Experimental results

Experiment gives MnSb (P63/mmc, NiAs type) a Curie temperature of 600 K.